{"formula": "Ge (for Ga, 1073 K)", "source": "experimental", "solid solubility [per cm³]": 4e+20}
{"formula": "Si (maximum, for Cr)", "source": "experimental", "solid solubility [per cm³]": 1e+16}
{"formula": "Ge (moderately dislocated (~10^3 cm-2), grown under hydrogen in SiO2 crucible, for Cu, 673 K)", "source": "experimental", "solid solubility [per cm³]": 8.2e+11}
{"formula": "GaAs (approximate, for Cd, 1273 K)", "source": "experimental", "solid solubility [per cm³]": 2e+18}
{"formula": "SiC (solubility limit in bulk PVT-grown material, approximate, for V)", "source": "experimental", "solid solubility [per cm³]": 3e+17}
{"formula": "Si (maximum, for N, 1693 K)", "source": "experimental", "solid solubility [per cm³]": 4.5e+15}
{"formula": "InAs (for Zn, 1173 K)", "source": "experimental", "solid solubility [per cm³]": 2.9e+20}
{"formula": "InAs (for Zn, 1073 K)", "source": "experimental", "solid solubility [per cm³]": 1.6e+20}
{"formula": "InP (for Cd, 923 K)", "source": "experimental", "solid solubility [per cm³]": 8.8e+18}
{"formula": "Ge (maximum, for Bi)", "source": "experimental", "solid solubility [per cm³]": 6e+16}
{"formula": "CdTe (maximum, n-type, pre-annealed under maximal Cd pressure, for Ag, 1066 K)", "source": "experimental", "solid solubility [per cm³]": 3.4e+19}
{"formula": "GaSb (approximate value, for Sn)", "source": "experimental", "solid solubility [per cm³]": 5e+17}
{"formula": "Si (some tabulated values extrapolated from lower temperatures, for Li, 1473 K)", "source": "experimental", "solid solubility [per cm³]": 6e+19}
{"formula": "SiC (P63mc, 6H, maximum, above 2500 C, for Au)", "source": "experimental", "solid solubility [per cm³]": 1e+17}
{"formula": "As2Se3 (amorphous, approximate, erfc profile extrapolated to surface, for Cu, 414.8 K)", "source": "experimental", "solid solubility [per cm³]": 4e+19}
{"formula": "Si (maximum equilibrium, for In)", "source": "experimental", "solid solubility [per cm³]": 8e+17}
{"formula": "Si (electrically active limit, from carrier concentration, for As, 1273 K)", "source": "experimental", "solid solubility [per cm³]": 3.7e+20}
{"formula": "SiC (solubility limit, for N)", "source": "experimental", "solid solubility [per cm³]": 6e+20}
{"formula": "Si (maximum, for Co, 1513 K)", "source": "experimental", "solid solubility [per cm³]": 2e+16}
{"formula": "Si (maximum, for Al)", "source": "experimental", "solid solubility [per cm³]": 2e+19}
{"formula": "SiC (solubility limit, for N)", "source": "experimental", "solid solubility [per cm³]": 2e+20}
{"formula": "SiC (P63mc, 6H, maximum, above 2500 C, for Li)", "source": "experimental", "solid solubility [per cm³]": 1.2e+18}
{"formula": "SiC (6H, from shoulder in hot-implanted Al profile, for Al, 1873 to 2073 K)", "source": "experimental", "solid solubility [per cm³]": 8.5e+20}
{"formula": "Si (electrically active limit, from carrier concentration, for P, 1103 K)", "source": "experimental", "solid solubility [per cm³]": 4e+20}
{"formula": "Si (read from best-fit curve to data, for Al, 1648 K)", "source": "experimental", "solid solubility [per cm³]": 6e+18}
{"formula": "Si (doped with 2e19 cm-3 B, for Mn, 1127 K)", "source": "experimental", "solid solubility [per cm³]": 3.1e+13}
{"formula": "Si (maximum, at the melting point, for O)", "source": "experimental", "solid solubility [per cm³]": 3.1e+18}
{"formula": "CdTe (maximum, at maximal Cd pressure, for Au, 1220 K)", "source": "experimental", "solid solubility [per cm³]": 1.2e+18}
{"formula": "Ge (maximum, for Ag)", "source": "experimental", "solid solubility [per cm³]": 9e+14}
{"formula": "Si (approximate value, for Al, 1423 K)", "source": "experimental", "solid solubility [per cm³]": 2e+19}
{"formula": "Si (maximum, at the melting point, for N)", "source": "experimental", "solid solubility [per cm³]": 4.5e+15}
{"formula": "LiNbO3 (surface concentration, z-cut, for Yb, 1333 K)", "source": "experimental", "solid solubility [per cm³]": 1.69e+20}